Measured properties

KCl (298 K) | experimental | formation enthalpy -437 kJ/mol
ZrH2 (298 K) | experimental | formation enthalpy -164 kJ/mol
Ta2O5 | experimental | formation enthalpy -2089.2 kJ/mol
MgAl2O4 (298 K) | experimental | formation enthalpy -2306.2 kJ/mol